Values from experiment

Task: give the experimental result for Cu2O (direct, parity-forbidden transition, optical absorption, 4.2 K).
Answer: band gap 2.2 eV

Task: give the experimental result for SiC (P63mc, 4H, 298 K).
Answer: band gap 3.1 eV